Values from experiment

formula & method & activation energy of diffusion [eV] \\
\hline
GaAs (erfc-type profiles, infinite source, for Mn, 1123 to 1373 K) & experiment & 2.49 \\
Ge (for Be, 993 to 1193 K) & experiment & 2.5 \\